formula & method & magnetic order \\
\hline
GdFe5 (P6/mmm, CaCu5 type) & experiment & ferrimagnetic \\
Dy (low temperature; antiferromagnetic at higher temperature) & experiment & ferromagnetic \\
FeCl2 (ferromagnetic layers, weak antiferromagnetic interlayer coupling) & experiment & antiferromagnetic \\
Fe0.665Ti0.335 (P63/mmc, MgZn2 type Laves phase, 33.5 at% Ti, annealed at 1000 C for 10 h) & experiment & antiferromagnetic \\
GaFeO3 (Pna21, collinear) & experiment & ferrimagnetic \\
Ho2O2S (hexagonal) & experiment & antiferromagnetic \\
CsFeF3 (6H) & experiment & ferrimagnetic \\
CaMnO3 (orthorhombic perovskite, G-type) & experiment & antiferromagnetic \\
MnCO3 (R-3c, canted, weak ferromagnetism) & experiment & antiferromagnetic \\
Fe2Si2O6 (orthoferrosilite, orthorhombic pyroxene, spins canted below 8 K) & experiment & antiferromagnetic \\
La2CuO4 (orthorhombically distorted K2NiF4 type, slightly oxygen-deficient La2CuO4-x) & experiment & antiferromagnetic \\
YbMnO3 & experiment & antiferromagnetic \\
Ce2Fe23B3 (I-43d) & experiment & ferromagnetic \\
NaFe4Sb12 (filled skutterudite, weak itinerant) & experiment & ferromagnetic \\
EuTiO3 (G-type, stable bulk phase) & experiment & antiferromagnetic \\
BiCrO3 (distorted perovskite) & experiment & antiferromagnetic \\
PrBa2Cu2NbO8 & experiment & antiferromagnetic \\
Co2MnSi (full Heusler) & experiment & ferromagnetic \\
Gd2Ti2O7 & experiment & antiferromagnetic \\
MnZn3 (P63/mmc, ε', Ni3Sn type, metastable quenched phase) & experiment & ferromagnetic \\
Tb (planar ferromagnet, helical at higher temperature) & experiment & ferromagnetic \\
Cr3SeTe3 & experiment & ferromagnetic \\
(NH4)2CuF4 & experiment & ferromagnetic \\
GdPb3 & experiment & antiferromagnetic \\